Reported measurements

Experiments find that CrTe (P63/mmc, NiAs type) has a unit cell of c = 6.15 Å.
Experiment gives NiFe0.5Al1.5O4 (Fd-3m, powder, spinel) a unit cell of a = 8.11 Å.
Experiments find that SmCu4Al (P6/mmm, CaCu5 type) has a unit cell of a = 5.13 Å, c = 4.17 Å.
Experiment gives Fe2(NiO)4(BO3)2 (ludwigite type) a unit cell of a = 9.25 Å, b = 12.26 Å, c = 3.01 Å.
Experiment gives MnGa2S4 (α) a unit cell of b = 22.75 Å, c = 6.46 Å.
Experiment gives HgSb4S8 (livingstonite) a unit cell of b = 3.98 Å, c = 21.6 Å.
Experiment gives GdTl3 (Pm-3m, AuCu3 type) a unit cell of a = 4.7 Å.
Experiment gives Nb2Al (tetragonal) a unit cell of a = 9.96 Å.
Experiments find that Cs2UO2Cl4 has a unit cell of a = 11.92 Å, b = 7.71 Å, c = 5.83 Å.
Experiment gives Zr (Im-3m, β, bcc, high-temperature phase, above 852 °C) a unit cell of a = 3.61 Å.
Experiments find that BaSi2O5 (orthorhombic) has a unit cell of b = 7.68 Å.
Experiment gives BaO (stoichiometric, second camera, 298 K) a unit cell of a = 5.54 Å.
Experiment gives Tl0.5Pb0.5Sr2Ca2Cu3O9 (P4/mmm, tetragonal, sample with Tc 118 K) a unit cell of a = 3.81 Å, c = 15.28 Å.
Experiments find that Sc2GeO5 (Q3 type, monoclinic, B2/b setting, unique axis c) has a unit cell of a = 10.93 Å, b = 10.66 Å, c = 10.49 Å.
Experiments find that Cu0.5PrTe2 (orthorhombic) has a unit cell of a = 7.64 Å, b = 8.44 Å, c = 6.24 Å.
Experiment gives Re2O7(H2O)2 a unit cell of a = 8.82 Å, b = 8.89 Å, c = 5.03 Å.
Experiments find that DyBa2Cu3O6 (tetragonal, oxygen-deficient) has a unit cell of a = 3.87 Å, c = 11.78 Å.
Experiments find that Cu2CdSnS4 (film, stannite, sphalerite subcell, spray-pyrolysed) has a unit cell of a = 5.65 Å.
Experiments find that Nd1.845Ce0.155CuO4.04 (ceramic, annealed 5 h in argon) has a unit cell of a = 3.95 Å, c = 12.07 Å.
Experiments find that CsOH (orthorhombic) has a unit cell of a = 4.35 Å, b = 12.02 Å, c = 4.52 Å.
Experiments find that Cu2FeSnS4 (I-42m, stannite) has a unit cell of a = 5.44 Å, c = 10.73 Å.
Experiments find that AgCrSnS4 (polycrystal, cubic) has a unit cell of a = 10.44 Å.
Experiments find that Pu (δ', body-centred tetragonal, 738 K) has a unit cell of a = 3.34 Å, c = 4.45 Å.
Experiments find that RuS2 (Pa-3, pyrite type) has a unit cell of a = 5.61 Å.